The band gap is 2.5 eV for Li2ZnGeSe4 and 3.4 eV for germanium(IV) sulfide (GeS2).